| compound | unit cell, measured |
|---|---|
| La5B2C6 (P4, tetragonal) | a = 8.585 Å, c = 12.313 Å |
| SrAg0.5Ga3.5 (I4/mmm, ThCr2Si2 type) | a = 4.405 Å, c = 10.914 Å |
| AlPO4(H2O)2 (variscite-4O) | a = 9.675 Å, b = 9.893 Å, c = 17.203 Å |
| SiO2 (Fd-3m, β-cristobalite, 563 K) | a = 7.16 Å |